In the laboratory, EuF2 (Fm-3m, fluorite, 80 K) shows a zone-centre TO phonon of 203 cm⁻¹.

In the laboratory, InN (P63mc, wurtzite, E1, 300 K) shows a zone-centre TO phonon of 476 cm⁻¹.

In the laboratory, GaN (P63mc, wurtzite, E1) shows a zone-centre TO phonon of 561 cm⁻¹.

In the laboratory, CdF2 (Fm-3m, fluorite, 298 K) shows a zone-centre TO phonon of 206 cm⁻¹.

According to lab measurements, CaF2 has a zone-centre TO phonon of 270 cm⁻¹.

According to lab measurements, CdSe0.35Te0.65 (F-43m, zincblende, CdTe-like mode, 300 K) has a zone-centre TO phonon of 145 cm⁻¹.

According to lab measurements, Sn (Fd-3m, α, bulk sample) has a zone-centre TO phonon of 197 cm⁻¹.

According to lab measurements, CuCl (F-43m, zinc blende, 190 K) has a zone-centre TO phonon of 166 cm⁻¹.